Reported measurements

[measured] IrW3: superconducting temperature = 3.82 K
[measured] MoN (Fm-3m, B1 type, highest reported, nonequilibrium preparation): superconducting temperature = 12.8 K